Laboratory data

Experiments find that SeO2 (sublimes at 315 C) has a melting point of 340 °C.
Experiments find that Fe2Al5 (congruent, stoichiometric composition) has a melting point of 1171 °C.
Experiment gives KHSO4 a melting point of 197 °C.
Experiment gives InCl a melting point of 224 °C.
Experiment gives Sb a melting point of 630.6 °C.
Experiment gives I a melting point of 113.5 °C.
Experiments find that BaO has a melting point of 2013 °C.
Experiments find that Be2C has a melting point of 2150 °C.
Experiment gives InCl2 (orthorhombic) a melting point of 235 °C.
Experiments find that Tc has a melting point of 2200 °C.
Experiment gives SnCl4 a melting point of -36.2 °C.
Experiments find that AlCl3 has a melting point of 194 °C.
Experiment gives Pu2S3 (γ, congruent) a melting point of 1725 °C.
Experiment gives Cs2BaBr4 a melting point of 560 °C.
Experiments find that Rb2Mn(SO4)2(H2O)6 (approximate, hydrate) has a melting point of 85 °C.
Experiments find that Ba3Sn2Sb2Se8 (orthorhombic) has a melting point of 697 °C.